Values from experiment

[lab-measured] SmS (semiconducting, to intermediate valence phase, increasing pressure, 200 K): transition pressure = 8.39 kbar
[lab-measured] SmS (semiconducting, to intermediate valence phase, increasing pressure, 300 K): transition pressure = 7.5 kbar
[lab-measured] Pb (I, to Pb II, on up-stroke): transition pressure = 130 kbar
[lab-measured] H2O (ice III, to ice V, 249 K): transition pressure = 3.44 kbar